Measured properties

Q: What elastic constant C44 has been measured for TeO2?
A: 27 GPa.

Q: What elastic constant C44 has been measured for Li (Im-3m, bcc, adiabatic, 298 K)?
A: 8.9 GPa.

Q: What elastic constant C44 has been measured for TlBr (cubic, 150 K)?
A: 9 GPa.

Q: What elastic constant C44 has been measured for Cu0.9842Ga0.0158?
A: 74 GPa.